{"formula": "CsI (Pm-3m, CsCl type)", "source": "lab-measured", "electronic permittivity": 3.09}
{"formula": "NaBr", "source": "lab-measured", "electronic permittivity": 2.62}